Measurements on Ni (cubic cell) yield a unit cell of a = 3.524 Å. By experiment, one obtains for LaMnO3 (ceramic, orthorhombic perovskite, 298 K) a unit cell of a = 5.724 Å, c = 5.534 Å. Measurements on CoAsS (P213, cobaltite) yield a unit cell of a = 5.61 Å. Measurements on CsVI3 (P63/mmc, powder, BaNiO3 type, 293 K) yield a unit cell of a = 8.124 Å, c = 6.774 Å.